Measured properties

composition	thermal conductivity (lab-measured) [W/(m K)]
Y3Al5O12 (garnet, Er-doped)	11.2
(Zr0.5Hf0.5)0.87Y0.13O1.94 (ceramic, approximate, nearly constant over range, 98% dense, 373 to 973 K)	1.5
Cu (fcc, 99.995% pure, 323 K)	397
Ti (1200 K)	22.2
Si0.635Ge0.365 (lattice part)	4.31
Co	95
(Cr0.5V0.5)2AlC	18
La2Zr2O7 (dense, 1273 K)	1.6
Sr0.9La0.1TiO3 (750 K)	3.2
MgO (ceramic, sintered, 1273 K)	7.1
Sn (293 K)	65.1
B4C (ceramic, 773 K)	21
Si3N4 (ceramic, α and β mixture, hot isostatically pressed, Mg, Fe, Al, W impurities)	33
Se (red, 293 K)	0.2
Pd (solid at the melting point, 1828 K)	99
Hg (solid, along c, 150 K)	36
TiO2 (ceramic)	11
AlN (ceramic, sintered)	180
FeCO3 (siderite, 293 K)	3.01
TiC (298 K)	30.3
NaCl (halite, mineral cement in sandstone, 293 K)	5.7
PbTe (Fm-3m, NaCl structure, lattice part, approximate)	2
MgO (373 K)	34.1
BeO (1644 K)	16.8
Ag0.89Au0.11 (77 K)	51.1
Y (293 K)	13.8
Ag (over 99.98% pure, 273.15 K)	418.68
YBa2Cu3O7 (melt-textured, along c, 90 K)	3.2
PbS (Fm-3m, rock-salt, undoped, total, 298 K)	2.8
Ce	10.9
TiNiSn (F-43m, half-Heusler, approximate value, without excess Ni, 298 K)	9
La (from smoothed fit to data, 298 K)	13.393